Reported measurements

AlI3(H2O)6 by measurement -> melting point 185 °C
LiCe(SO4)2 (incongruent, approximate) by measurement -> melting point 700 °C
BeO (bromellite) by measurement -> melting point 2577 °C
Al3Mg4 (congruent) by measurement -> melting point 463 °C
Rb3Ti2Br9 (congruent) by measurement -> melting point 647 °C
Bi2Te3 (R-3m, maximum-melting composition, slightly Bi-rich) by measurement -> melting point 585 °C
HfMo2 by measurement -> melting point 2299 °C
Na3AlF6 by measurement -> melting point 1013 °C
La2Ge2Se7 (incongruent (peritectic)) by measurement -> melting point 925 °C
LiSc(SO4)2 (congruent) by measurement -> melting point 1050 °C
Zn8Cu5 by measurement -> melting point 833 °C
TlBr (cubic) by measurement -> melting point 480 °C
K2SiO3 by measurement -> melting point 980 °C
In2Te by measurement -> melting point 460 °C
CsHfF5 by measurement -> melting point 530 °C
K2SO4 by measurement -> melting point 1061 °C
GdI3 by measurement -> melting point 929 °C
Mo2B (tetragonal) by measurement -> melting point 2280 °C
NH4H2PO2 (Cmme, F5_7 orthorhombic) by measurement -> melting point 200 °C
CdI2 (hexagonal) by measurement -> melting point 387 °C
Na2MnCl4 (incongruent) by measurement -> melting point 437 °C
Ni3Sn4 by measurement -> melting point 794 °C
LiPO3 by measurement -> melting point 675 °C
LiH by measurement -> melting point 688.6 °C
KBiCl4 by measurement -> melting point 206 °C
MnSiO3 by measurement -> melting point 1273 °C
YBr3 (anhydrous) by measurement -> melting point 904 °C
KVCl3 (hexagonal, CsNiCl3 type) by measurement -> melting point 946 °C
NaHSO4 by measurement -> melting point 185 °C
K2PbCl4 (orthorhombic) by measurement -> melting point 490 °C
Mg2SiO4 (Pnma, forsterite) by measurement -> melting point 1900 °C
Sb2Se3 (orthorhombic) by measurement -> melting point 611 °C